{"formula": "KHF2", "source": "experimental", "heat of fusion [kJ/mol]": 6.61}